Laboratory data

composition	monoclinic angle β (measured) [°]
Pb2SiO4 (M' form)	99.33
Zn3O(SO4)2	117.3
RbMnF4(H2O)	104.54
Mg2Si2O6 (enstatite, P21/c, synthetic)	108.46
Hg3Se2Br2 (monoclinic)	89.51
La2CaB10O19	91.47
SrAl2O4 (monoclinic, stuffed tridymite)	93.43
Ca2In(PO4)(P2O7)	99.17
NbCl5	90.69
Pb5Sb4S11 (boulangerite)	100.8
Ag2In2GeS6	109.51
Na2Cu2TeO6	113.74
Al4(OH)10SO4(H2O)15 (hydrobasaluminite)	112.24
Eu2O3 (monoclinic B-type)	99.96
Rb2PuF7 (monoclinic)	90
AgSbS2 (miargyrite)	98.63
ZnFe2(AsO4)2(OH)2(H2O)4 (ojuelaite)	94.37
TlAlP2O7 (NaFeP2O7 (I) type)	105.98
Ca5(SiO4)2CO3 (spurrite)	101.32
MoO2 (monoclinic)	119.75
Mg3B2O(OH)4(PO4)2(H2O)6 (lüneburgite, monoclinic)	97.1
Pb5Fe2(VO4)2O4 (heyite)	111.88
Mo2Ba(P2O7)2	103.63
Co2Nb4PdSe12	110.87
B4H10 (monoclinic, 123 K)	105.9
Rh3Te4 (Cr3S4 type, 298 K)	92.55
Ca5(SiO4)2F2	109.09
YNbO4 (beta-fergusonite, monoclinic, C2/c setting)	138.42
Al11Cr2 (monoclinic)	122.2
Li3Ni2SbO6	109.69
MgFe(SO4)2(OH)(H2O)7 (botryogen)	100
Pb4Te6Ta10O41 (monoclinic)	99.63